composition, source, unit cell
"LuBa2Cu3O7 (123, O7-delta)", measured, "a = 3.87 Å, b = 3.8 Å, c = 11.69 Å"
RbVO3, measured, "a = 5.261 Å, b = 11.425 Å, c = 5.715 Å"
YSi (orthorhombic), measured, "a = 4.26 Å, b = 10.54 Å, c = 3.83 Å"
SrY2S4 (CaFe2O4 type), measured, "a = 11.97 Å, b = 14.34 Å, c = 3.99 Å"